Measured properties

formula & method & electron mobility [m²/(V s)] \\
\hline
Bi (along c, 80 K) & experiment & 33 \\
In0.53Ga0.47As (film, 8.2e+17 carriers per cm³, Si-doped n-type, at 1.42 T, epitaxial on InP, Hall, 300 K) & experiment & 0.55 \\
C (Fd-3m, diamond, intrinsic, 293 K) & experiment & 0.17 \\
InAs (2e+16 carriers per cm³, n-type, undoped LEC-grown, Hall) & experiment & 2.3 \\
InAs (F-43m, zinc blende, approximate) & experiment & 4 \\
GaSb (low field, 298 K) & experiment & 0.3 \\
ZnS (300 K) & experiment & 0.01 \\
InAs (film, 2.3e+15 carriers per cm³, undoped epitaxial layer on n++-InAs, 77 K) & experiment & 7.3 \\
SiC (3C) & experiment & 0.075 \\
PbTe (film, 4e+18 carriers per cm³, n-type, undoped epitaxial layer, Hall, 77 K) & experiment & 2 \\
GaN (hexagonal, 300 K) & experiment & 0.12 \\
Ge (diamond cubic, 298 K) & experiment & 0.39 \\
Cd0.24Hg0.76Te (6.9e+15 carriers per cm³, n-type, as-grown, many extended defects, 77 K) & experiment & 2 \\
CdS (P63mc, wurtzite, high-purity, low electron density, Hall, 1.8 K) & experiment & 5 \\
GaAs (4.3e+14 carriers per cm³, n-type, total ionized impurities 2.95e15 cm-3, 77 K) & experiment & 4.6 \\
Si (corrected for carrier velocity spread, 300 K) & experiment & 0.14 \\
Cd3As2 (I41cd, tetragonal, approximate value, 300 K) & experiment & 1.5 \\
InSb (film, 2e+16 carriers per cm³, n-type, 3 um heteroepitaxial layer on GaAs(100), defective near interface, Hall, 300 K) & experiment & 5 \\
InSb (n-type, 298 K) & experiment & 7.8 \\
InSb (1e+17 carriers per cm³, n-type bulk, rounded value, 298 K) & experiment & 6 \\
SiC (hexagonal) & experiment & 0.04 \\
CdTe (highest observed, 77 K) & experiment & 1 \\